Values from experiment

Researchers measured GaAs (for Ag) and found that its diffusion prefactor D0 is 25 cm²/s.

Researchers measured Ni0.729Sb0.271 (Fm-3m, β, DO3 (Fe3Si type), for Ni, 873 to 1273 K) and found that its diffusion prefactor D0 is 0.00049 cm²/s.

Researchers measured Ir (for Ir, 2298 to 2937 K) and found that its diffusion prefactor D0 is 0.36 cm²/s.

When V (for V, 1600 to 2100 K) is measured, the diffusion prefactor D0 is 210 cm²/s.

Researchers measured InSb (for Co, 713 to 783 K) and found that its diffusion prefactor D0 is 1e-07 cm²/s.

When NaI (for Tl, 673 to 908 K) is measured, the diffusion prefactor D0 is 0.0053 cm²/s.

When Nb0.05U0.95 (polycrystal, for U, 1223 to 1323 K) is measured, the diffusion prefactor D0 is 3.2e-06 cm²/s.

Researchers measured Si (intrinsic diffusion, with Q = 4.20 eV, for As) and found that its diffusion prefactor D0 is 60 cm²/s.

When UO2 (Fm-3m, fluorite, nominally stoichiometric, fit to pooled experimental data, for O) is measured, the diffusion prefactor D0 is 0.34 cm²/s.

When Pd0.4Ag0.6 (for T) is measured, the diffusion prefactor D0 is 0.007 cm²/s.

Researchers measured Fe (Fm-3m, fcc, for P) and found that its diffusion prefactor D0 is 0.045 cm²/s.

Researchers measured GaAs (for Li, 700 to 1250 K) and found that its diffusion prefactor D0 is 0.53 cm²/s.